Laboratory data

## BaZnNi0.5Fe16.5O27 (P63/mmc, polycrystal, W, K1, crystal-oriented sample, 293 K)
Experimental results
magnetic anisotropy constant: 0.16 MJ/m³

## CoFe2O4 (Fd-3m, spinel, 300 K)
Experimental results
magnetic anisotropy constant: 0.29 MJ/m³

## Fe0.5Co0.1Ni0.4 (293 K)
Experimental results
magnetic anisotropy constant: 0.0061 MJ/m³

## CoFe2O4 (Fd-3m, powder, inverse spinel)
Experimental results
magnetic anisotropy constant: 0.25 MJ/m³

## Ni (K1, with K2 term, 473 K)
Experimental results
magnetic anisotropy constant: 0.0005 MJ/m³

## Ba3Cu2O4Cl2 (Pmma, antiferromagnet, easy a-axis, from threshold field and susceptibilities, 1.7 K)
Experimental results
magnetic anisotropy constant: 0.011 MJ/m³

## Ni0.9607V0.0393 (K1, 298 K)
Experimental results
magnetic anisotropy constant: -0.00028 MJ/m³

## Fe3O4 (123 K)
Experimental results
magnetic anisotropy constant: 0.0025 MJ/m³

## Fe7S8 (monoclinic, 298 K)
Experimental results
magnetic anisotropy constant: 0.32 MJ/m³

## Fe0.260Co0.246Ni0.494 (K1, 298 K)
Experimental results
magnetic anisotropy constant: 0.00035 MJ/m³

## Fe3O4 (Fd-3m, magnetite, synthetic crystal, 298 K)
Experimental results
magnetic anisotropy constant: -0.011 MJ/m³

## Mn3.8Co0.2N (film, uniaxial perpendicular Ku, film on SrTiO3(001), shape anisotropy corrected, 298 K)
Experimental results
magnetic anisotropy constant: 0.089 MJ/m³

## Mn1.03Co0.019Fe1.94O4 (200 K)
Experimental results
magnetic anisotropy constant: 0.001 MJ/m³

## Co (hcp, uniaxial, easy c-axis, along c)
Experimental results
magnetic anisotropy constant: 0.45 MJ/m³

## Co (hexagonal)
Experimental results
magnetic anisotropy constant: 0.4 MJ/m³

## Co (hcp, uniaxial, easy axis c, 298 K)
Experimental results
magnetic anisotropy constant: 0.41 MJ/m³

## Fe0.946Si0.054 (K1, 2.8% Si taken as weight percent)
Experimental results
magnetic anisotropy constant: 0.038 MJ/m³

## Co (P63/mmc, hcp, bulk value, uniaxial Ku)
Experimental results
magnetic anisotropy constant: 0.4 MJ/m³

## Fe2O3 (maghemite (gamma))
Experimental results
magnetic anisotropy constant: -0.0046 MJ/m³

## BaZn1.5Fe16.5O27 (W-type hexaferrite, 300 K)
Experimental results
magnetic anisotropy constant: 0.21 MJ/m³

## Y2Co14B (4.2 K)
Experimental results
magnetic anisotropy constant: -1.2 MJ/m³

## Mn0.75Fe2.25O4 (298 K)
Experimental results
magnetic anisotropy constant: 0.0009 MJ/m³

## Mn0.40Ni0.20Fe2.40O4 (K1, 90 K)
Experimental results
magnetic anisotropy constant: -0.012 MJ/m³

## Mn0.96Co0.056Fe1.91O4 (295 K)
Experimental results
magnetic anisotropy constant: 0.00063 MJ/m³

## YCo5 (hexagonal)
Experimental results
magnetic anisotropy constant: 7.4 MJ/m³

## Ni48.8Mn29.7Ga21.5 (14M martensite (seven-layer modulated))
Experimental results
magnetic anisotropy constant: 0.16 MJ/m³

## Ni0.690Fe0.310 (cooled at 1.2 C/h, more nearly ordered, 298 K)
Experimental results
magnetic anisotropy constant: -0.00095 MJ/m³

## Mn0.38Ni0.39Fe2.23O4 (K1, 290 K)
Experimental results
magnetic anisotropy constant: -0.0044 MJ/m³

## BaCoZnFe16O27 (hexagonal, K1, 77 K)
Experimental results
magnetic anisotropy constant: -0.34 MJ/m³

## BaFe12O19 (P63/mmc, magnetoplumbite, 0 K)
Experimental results
magnetic anisotropy constant: 0.45 MJ/m³

## Mn2Ga (I4/mmm, film, D0_22, uniaxial Ku, on SrTiO3 (001), 300 K)
Experimental results
magnetic anisotropy constant: 1.5 MJ/m³

## BaFe12O19 (hexagonal M-type, uniaxial, c easy axis, approximate, 298 K)
Experimental results
magnetic anisotropy constant: 0.32 MJ/m³